Measured properties

## LiAlSiO4 (ceramic, β-eucryptite, sample Li5, 298 to 873 K)
Lab-measured results
linear thermal expansion coefficient: -7.33 10⁻⁶/K

## Al (film, approximate)
Lab-measured results
linear thermal expansion coefficient: 25 10⁻⁶/K

## LiAlSiO4 (polycrystal, beta-eucryptite, 293 to 973 K)
Lab-measured results
linear thermal expansion coefficient: -8.6 10⁻⁶/K

## Al (711 K)
Lab-measured results
linear thermal expansion coefficient: 29.8 10⁻⁶/K